Measured properties

Task: give the experimental result for ZnCO3 (smithsonite, 298 K).
Answer: thermal conductivity 2.56 W/(m K)

Q: What thermal conductivity has been measured for Mn (complex cubic)?
A: 7.8 W/(m K).

Task: give the experimental result for SiO2 (amorphous, quartz glass, quartz glass, >95% SiO2, 1223 K).
Answer: thermal conductivity 2.68 W/(m K)

Task: give the experimental result for Ni0.78Cr0.22 (80 Ni, 20 Cr, taken as weight percent, 293 K).
Answer: thermal conductivity 12.6 W/(m K)

Task: give the experimental result for Zn (373 K).
Answer: thermal conductivity 102 W/(m K)

Q: What thermal conductivity has been measured for Mg2SiO4 (ceramic, forsterite, approximate typical value)?
A: 3 W/(m K).

Task: give the experimental result for HfN (1073 K).
Answer: thermal conductivity 22 W/(m K)

Q: What thermal conductivity has been measured for SiC (α, in the basal plane, 77 K)?
A: 4000 W/(m K).

Task: give the experimental result for TiN0.79 (ceramic, 10-12% porosity, 500 K).
Answer: thermal conductivity 25 W/(m K)

Task: give the experimental result for Mo (290 K).
Answer: thermal conductivity 145 W/(m K)

Task: give the experimental result for Al2O3 (R-3c, corundum, 1273 K).
Answer: thermal conductivity 5.8 W/(m K)

Q: What thermal conductivity has been measured for Gd (from smoothed fit to data, 298 K)?
A: 10.561 W/(m K).

Task: give the experimental result for TaC1.0 (approximate value, 293 K).
Answer: thermal conductivity 22 W/(m K)

Task: give the experimental result for TiN (Fm-3m, rock-salt (B1), 293 K).
Answer: thermal conductivity 19.2 W/(m K)

Task: give the experimental result for Nb2N (293 K).
Answer: thermal conductivity 8.37 W/(m K)

Q: What thermal conductivity has been measured for CaF2 (Fm-3m, fluorite, undoped, approximate value)?
A: 10 W/(m K).

Q: What thermal conductivity has been measured for Zn (solid at the melting point)?
A: 90 W/(m K).

Q: What thermal conductivity has been measured for Ir (80 K)?
A: 210 W/(m K).

Q: What thermal conductivity has been measured for W (600 K)?
A: 140 W/(m K).

Q: What thermal conductivity has been measured for K2Bi7.2Sb0.8Se13 (total, not corrected for radiation loss, 298 K)?
A: 1.9 W/(m K).

Q: What thermal conductivity has been measured for Mo (298 K)?
A: 138.3 W/(m K).

Q: What thermal conductivity has been measured for WC?
A: 79.5 W/(m K).

Q: What thermal conductivity has been measured for PbBaSrCaNaBiTi6O18 (perovskite, 298 K)?
A: 1.15 W/(m K).

Q: What thermal conductivity has been measured for Be (973 K)?
A: 85.8 W/(m K).